Laboratory data

Task: give the experimental result for NiU3O10 (pseudo-hexagonal, alpha-UO3 type pseudo-cell, 1/4 formula unit).
Answer: unit cell a = 3.78 Å, c = 4.04 Å

Task: give the experimental result for Sr8Fe8O23 (I4/mmm, tetragonal oxygen-vacancy-ordered perovskite).
Answer: unit cell a = 10.929 Å, c = 7.698 Å

Q: What unit cell has been measured for Ti32Mn50V14Zr4 (P63/mmc, C14 Laves)?
A: a = 4.888 Å, c = 7.99 Å.

Task: give the experimental result for NaCaB5O9(H2O)5 (probertite).
Answer: unit cell a = 13.88 Å, b = 12.56 Å, c = 6.61 Å

Task: give the experimental result for Cs2GeF6 (Fm-3m, K2PtCl6 type (J1_1)).
Answer: unit cell a = 9.01 Å

Q: What unit cell has been measured for C (hexagonal)?
A: a = 2.47 Å.

Q: What unit cell has been measured for BePd (Pm-3m, CsCl type, 298 K)?
A: a = 2.82 Å.

Q: What unit cell has been measured for C60 (powder, fcc, pristine)?
A: a = 14.17 Å.

Q: What unit cell has been measured for Tb (hexagonal)?
A: a = 3.6 Å, c = 5.69 Å.

Task: give the experimental result for Ti0.67O0.33 (α, O in solid solution).
Answer: unit cell c = 4.816 Å

Q: What unit cell has been measured for Gd (Im-3m, bcc, approximate (±1%), high-temperature phase above 1262 C)?
A: a = 4.06 Å.

Q: What unit cell has been measured for Pt (cubic)?
A: a = 3.924 Å.